Reported measurements

compound, source, ordered moment [μB]
"Dy3Co11B4 (P6/mmm, 1a site, for Dy)", experimental, 10
"DyCoO3 (Pnma, for Dy, 1.5 K)", experimental, 8.8